Laboratory data

composition	hole mobility (experimental) [cm²/(V s)]
LiZnP	25
Ge (near-intrinsic impurity level, 300 K)	1900
PbS (rock salt, drift, 300 K)	1000
CoSb3 (Im-3, skutterudite, approximate, 298 K)	3000
HgTe (90 to 120 K)	700
GaN (film, 4.3e+16 carriers per cm³, p-type, Mg-doped, sputtered on SiO2/Si(100), Hall, 298 K)	7.52